Measured properties

In the laboratory, Na2SnSe3 (orthorhombic) shows a unit cell of a = 13.98 Å.
According to lab measurements, CuCl (γ, cubic) has a unit cell of a = 5.41 Å.